Laboratory data

composition, source, refractive index
"HgGa2S4 (at 1076 nm, in the basal plane)", lab-measured, 2.477
"CaCuSi4O10 (P4/ncc, at 589 nm, cuprorivaite, synthetic Vestorian Blue pigment, along c)", lab-measured, 1.6053
"HfO2 (film, at 600 nm)", lab-measured, 2.11
"CaCO3 (Pnma, at 589 nm, aragonite, natural, analysed, nearly pure, middle principal value)", lab-measured, 1.6804
"Fe2(SO4)3(H2O)7 (at 589 nm, kornelite, least principal value)", lab-measured, 1.572
CaCO3 (293 K), lab-measured, 1.59
"Al2SiO5 (Pnma, at 589 nm, sillimanite, middle principal value)", lab-measured, 1.661
Ir (at 3000 nm), lab-measured, 3.33
"Ca3(AsO4)2(H2O)11 (P-1, at 589 nm, phaunouxite, greatest principal value)", lab-measured, 1.556
"TiO2 (Pbca, at 589 nm, brookite, middle principal value, 573 K)", lab-measured, 2.5897
MgPt(CN)4(H2O)7 (at 589 nm), lab-measured, 1.561
"MgAl2O4 (Fd-3m, at 589 nm, spinel)", lab-measured, 1.75